compound & method & unit cell \\
\hline
VF3 (D0_12) & experiment & a = 5.17 Å, c = 13.4 Å \\
LaRu2Zn20 (Fd-3m, CeCr2Al20 type) & experiment & a = 14.426 Å \\
Mn2Mo3O8 (P63mc, Zn2Mo3O8 type, hexagonal) & experiment & a = 5.797 Å \\
Ca2Al(OH)6Al(OH)4(H2O)3 (C2AH8 AFm) & experiment & a = 5.791 Å, c = 64.696 Å \\